## GaN (n-type, apparent barrier, ideality factor 1.88, with Pt, 100 K)
Experimental results
Schottky barrier for electrons: 0.44 eV

## AgGaSe2 (effective, ideality factor 5, with Al)
Experimental results
Schottky barrier for electrons: 0.6 eV

## Si ((100) face, n-type, with Ir2Si3)
Experimental results
Schottky barrier for electrons: 0.85 eV

## GaAs ((100) face, n-type, clean surface, with Pb)
Experimental results
Schottky barrier for electrons: 0.91 eV

## SiO2 (amorphous, film, metal Fermi level to oxide conduction band edge, with Cu)
Experimental results
Schottky barrier for electrons: 3.8 eV

## GaAs (n-type, NH4OH:H2O2:H2O etched (residual oxide 8-10 A), contact annealed at 350 C, with Cu)
Experimental results
Schottky barrier for electrons: 0.86 eV